Reported measurements

## UAl2 (approximate)
Measured results
melting point: 1590 °C

## Cu0.902Zn0.098
Measured results
melting point: 1040 °C

## MoOCl4
Measured results
melting point: 101 °C

## HgI2 (β, yellow orthorhombic)
Measured results
melting point: 259 °C

## MoB2 (hexagonal)
Measured results
melting point: 2375 °C

## (NPF2)4
Measured results
melting point: 32 °C

## Al(NO3)3(H2O)9 (monoclinic)
Measured results
melting point: 73.6 °C

## KNbO3 (orthorhombic perovskite)
Measured results
melting point: 1045 °C